Reported measurements

compound	heat capacity (experimental) [J/(mol K)]
KB5O8(H2O)4 (orthorhombic, 296.6 K)	329